Values from experiment

Measurements on NbCl5 yield a heat of fusion of 34 kJ/mol.